Tl2S
Band gap: 1.2 eV

AgTlTe2
Band gap: 0.6 eV